Experimental results

By experiment, one obtains for PtS (P42/mmc, cooperite, for Pt-S) a bond length of 2.312 Å.
Measurements on Gd2(MoO4)3 (β, orthorhombic ferroelectric, average over GdO7 polyhedra, for Gd-O) yield a bond length of 2.33 Å.
Measurements on ZnSe (four-coordinate Zn, for Zn-Se) yield a bond length of 2.45 Å.
Measurements on HgS (zigzag chain structure, for Hg-S) yield a bond length of 2.37 Å.
Measurements on Co (P63/mmc, hcp, for Co-Co, 298 K) yield a bond length of 2.501 Å.
Measurements on N2H6Cl2 (Pa-3, for N-N) yield a bond length of 1.42 Å.
Measurements on FeF2 (P42/mnm, rutile, four equal bonds of MX6 octahedron, for Fe-F) yield a bond length of 2.118 Å.
By experiment, one obtains for KCu(CN)2 (P21/c, one of two inequivalent cyanide groups, for C-N) a bond length of 1.15 Å.
By experiment, one obtains for CuCl2 (shortest equatorial bonds of elongated CuCl6 octahedron, for Cu-Cl) a bond length of 2.3 Å.
Measurements on Li3Zn2SbO6 (C2/m, powder, for Sb-O) yield a bond length of 2 Å.
By experiment, one obtains for BaCd(PO3)4 (P21/c, polymetaphosphate, mean over 9-coordinate Ba site, for Ba-O) a bond length of 2.83 Å.
Measurements on Nd0.5Ca0.5MnO3 (charge-ordered, short bond in ab plane, for Mn-O, along [110], 10 K) yield a bond length of 1.921 Å.
Measurements on PuFe2 (Fd-3m, Cu2Mg type, Pu-rich, for Pu-Pu) yield a bond length of 3.114 Å.
By experiment, one obtains for Fe (Fm-3m, γ, fcc, for Fe-Fe, 1189 K) a bond length of 2.578 Å.
Measurements on Cs3Mo2Br9 (for Mo-Mo) yield a bond length of 2.82 Å.
By experiment, one obtains for NaBeSb (P63/mmc, Ni2In type, for Be-Sb) a bond length of 2.39 Å.
By experiment, one obtains for ThS (Fm-3m, NaCl type, for Th-S) a bond length of 2.84 Å.
Measurements on MoO3 (α, orthorhombic, shortest of five distinct Mo-O bonds in distorted octahedron, for Mo-O) yield a bond length of 1.67 Å.
Measurements on Zr (extrapolated to 0 K, for Zr-Zr) yield a bond length of 3.179 Å.
Measurements on Ca2GeO4 (I4/mmm, powder, K2NiF4 type, for Ge-O, 298 K) yield a bond length of 1.85 Å.
By experiment, one obtains for Al2Si2O5(OH)4 (nacrite, mean of tetrahedron, site Si1, for Si-O) a bond length of 1.617 Å.
Measurements on (NH4)2Cu(SO4)2(H2O)6 (shortest of three Cu-OH2 distances, for Cu-O, 298 K) yield a bond length of 1.96 Å.
By experiment, one obtains for TaTe2 (CdX2 type (layered), for Ta-Te) a bond length of 2.82 Å.
Measurements on Fe (γ, fcc, high-temperature phase, above 908 C, for Fe-Fe) yield a bond length of 2.585 Å.